Laboratory data

As measured, SiC (P63mc, (0001) face, 6H, n-type, Si-face, as-deposited contact, with Au) is found to have a Schottky barrier for electrons of 1.4 eV. As measured, GaN (n-type, with Pt) is found to have a Schottky barrier for electrons of 1.13 eV. As measured, GaAs ((110) face, n-type, chemically etched surface, with In, 300 K) is found to have a Schottky barrier for electrons of 0.64 eV. As measured, SiC (P63mc, 6H, n-type, before anneal, with W) is found to have a Schottky barrier for electrons of 0.87 eV.